- AgCl (for Ag, 573 to 653 K): activation energy of diffusion (experimental) 0.92 eV
- KCl (pure, self-diffusion, for Cl): activation energy of diffusion (experimental) 2.24 eV
- KCl (saturation diffusion coefficient, for Eu, 691 to 823 K): activation energy of diffusion (experimental) 1.28 eV
- Sn (self-diffusion, for Sn): activation energy of diffusion (experimental) 1.1 eV
- PbS (Pb excess 1e18 cm-3, for Pb, 773 to 1073 K): activation energy of diffusion (experimental) 1.4 eV